{"formula": "Sn (for Cd, in the basal plane, 463 to 498 K)", "source": "measured", "diffusion prefactor D0 [cm²/s]": 130}